Reported measurements

In the laboratory, Cd (hcp, 298 K) shows a Young's modulus of 55 GPa. According to lab measurements, Cu (polycrystal, hard-drawn) has a Young's modulus of 120 GPa. According to lab measurements, Si (along [100], 423 K) has a Young's modulus of 128.4 GPa. According to lab measurements, CdTe has a Young's modulus of 37 GPa.